Experimental results

## Cu (specific gravity, 1807 data)
Measured results
density: 8.8 g/cm³

## Pb4As2S7 (jordanite)
Measured results
density: 6.413 g/cm³

## SiO2 (β-cristobalite, high-temperature form)
Measured results
density: 2.2 g/cm³

## Fe0.918O (Fm-3m, rock-salt)
Measured results
density: 5.624 g/cm³